Experimental results

ZnO (film, at 550 nm) by measurement -> refractive index 2.1
MgCO3 (R-3c, at 589 nm, magnesite, greatest principal value) by measurement -> refractive index 1.7
Fe3Al2(SiO4)3 (Ia-3d, almandine, natural mineral sample) by measurement -> refractive index 1.815
InP (F-43m, zincblende, 298 K) by measurement -> refractive index 3.33
LiSiAlO4 (at 589 nm, biaxial form, greatest principal value) by measurement -> refractive index 1.586
Rb2PdCl4 (least principal value) by measurement -> refractive index 1.525
ZnS (film, at 2500 nm, indicative, varies with preparation) by measurement -> refractive index 2.2
C (Fd-3m, at 500 nm, diamond) by measurement -> refractive index 2.41
Ba0.7Sr0.3TiO3 (film, at 600 nm, sputtered on fused quartz substrate) by measurement -> refractive index 2.35
CuSO4(H2O)5 (at 589 nm, greatest principal value) by measurement -> refractive index 1.5435
Ti (polycrystal, at 539.1 nm) by measurement -> refractive index 1.86
BeAl2O4 (at 589 nm, chrysoberyl, mean of the principal indices) by measurement -> refractive index 1.75
SiO2 (amorphous, fused quartz, approximate) by measurement -> refractive index 1.47
SrCl2 (cubic) by measurement -> refractive index 1.65
InP (zincblende, 298 K) by measurement -> refractive index 3.45
(NH4)2CrO4 (at 589 nm, greatest principal value) by measurement -> refractive index 1.787